Experimental results

formula	bond length (measured) [Å]
IBr (intramolecular bond, for I-Br)	2.524
MnAlF5 (Ama2, to F(3) site, for Al-F)	1.71
Be3Al2Si6O18 (P6/mcc, beryl, for Be-O)	1.653
TiO2 (I41/amd, anatase, for Ti-O)	1.934
ClF2SbF6 (P-1, Sb(2) site, shortest, for Sb-F)	1.85
Fe3C (Pnma, cementite, for Fe-C)	2.01
H2O (ice, hydrogen-bond donor-acceptor distance, for O-O)	2.76
TaS3 (P21/m, monoclinic, Ta I-S(1), cap, for Ta-S)	2.564
PbO2 (P42/mnm, rutile, mean value, for Pb-O)	2.18
Ca6(Si2O7)(SiO4)(OH)2 (P-1, cement phase Y, triclinic, shortest, error about 0.05 A, for Si-O)	1.58
PrNiO3 (powder, shorter Ni-O shell, about 4 of 6 neighbours, metallic phase, for Ni-O, 150 K)	1.917
Tl0.5Pb0.5Sr2CuO5 (in-plane, for Cu-O)	1.865
Eu1.91Ce0.09Cu0.99Ni0.01O4 (I4/mmm, polycrystal, T', annealed in Ar, oxygen content nominal, for Cu-O)	1.9521
MnCO3 (R-3c, calcite type, for Mn-O)	2.19
Tl0.95Ba2Nd0.5Ca0.5Cu2O6.86 (mixed Ca/Nd site, for Ca/Nd-O)	2.474
NbI4 (shortest of several distances, for Nb-I)	2.69
Ga (for Ga-Ga, 298 K)	2.47
Ba5Si4O12(OH)2 (P4/mnc, Ba(2) site, shortest, for Ba-O)	2.92
CdSe (same value given for zincblende and wurtzite forms, for Cd-Se)	2.63
Bi1.8Ce0.2Mo3O12 (powder, ordered defect scheelite, Mo(3)-O(12) bond, for Mo-O)	1.72
NiSe2 (Pa-3, powder, pyrite, for Se-Se)	2.4
Nd (to 6 neighbours in adjacent layers, for Nd-Nd, 298 K)	3.627
Cs3O (P63/mcm, for Cs-O)	2.86
TiO2 (P42/mnm, rutile, two equal bonds of MX6 octahedron, for Ti-O, 15 K)	1.9764